Measured properties

Measurements on CuO (C2/c, tenorite, blue light, middle principal value) yield a refractive index of 3.2.